Values from experiment

Q: What bulk modulus has been measured for As2Se3 (amorphous, isothermal, 298 K)?
A: 14.038 GPa.

Task: give the experimental result for MgO (periclase, adiabatic).
Answer: bulk modulus 163 GPa

Task: give the experimental result for Cu2V2O7.
Answer: bulk modulus 64 GPa

Task: give the experimental result for KCl (from single-crystal elastic constants, 220 K).
Answer: bulk modulus 18.4 GPa

Task: give the experimental result for MgO (ground-state structure, not zinc-blende).
Answer: bulk modulus 160.3 GPa

Q: What bulk modulus has been measured for MgO (from single-crystal elastic constants, 298 K)?
A: 162.6 GPa.

Q: What bulk modulus has been measured for P2O5 (amorphous)?
A: 25.3 GPa.

Q: What bulk modulus has been measured for Ta (cubic, 298 K)?
A: 189.72 GPa.

Task: give the experimental result for W (298 K).
Answer: bulk modulus 340 GPa

Q: What bulk modulus has been measured for ZnS (cubic, from single-crystal elastic constants at constant E, 77 K)?
A: 80.1 GPa.

Q: What bulk modulus has been measured for InSb (F-43m, zincblende)?
A: 48.3 GPa.

Task: give the experimental result for Be.
Answer: bulk modulus 127 GPa

Q: What bulk modulus has been measured for ThO2 (298 K)?
A: 193 GPa.

Task: give the experimental result for LuH3 (hexagonal (hcp metal sublattice), pressure derivative fixed at 4).
Answer: bulk modulus 90 GPa

Q: What bulk modulus has been measured for Fe (soft iron, 293 K)?
A: 169.8 GPa.

Task: give the experimental result for Ba (Im-3m, bcc).
Answer: bulk modulus 9.3 GPa

Task: give the experimental result for RbI (260 K).
Answer: bulk modulus 11.3 GPa

Q: What bulk modulus has been measured for KBr?
A: 15.2 GPa.

Q: What bulk modulus has been measured for Fe (bcc)?
A: 173 GPa.

Q: What bulk modulus has been measured for ZrB2 (P6/mmm, AlB2 type)?
A: 215 GPa.

Q: What bulk modulus has been measured for Sn (I41/amd, β (white tin))?
A: 54.18 GPa.

Q: What bulk modulus has been measured for Hg (solid)?
A: 38.2 GPa.

Task: give the experimental result for Cu0.9897Ge0.0103.
Answer: bulk modulus 136.2 GPa

Task: give the experimental result for MgCO3 (magnesite, adiabatic, 298 K).
Answer: bulk modulus 114 GPa